Laboratory data

## GeV4S8 (orthorhombic, cell with doubled b, 4 K)
Experimental results
unit cell: a = 6.836 Å, b = 13.587 Å, c = 9.638 Å

## CdSb (orthorhombic)
Experimental results
unit cell: b = 8.32 Å